Measured properties

Ce0.8Ca0.2O1.8 (ceramic, total conductivity in air, oxygen content nominal, for O, 873 to 1173 K) by measurement -> activation energy of ionic conduction 0.89 eV
PbI2 (along c, 543 to 673 K) by measurement -> activation energy of ionic conduction 1.24 eV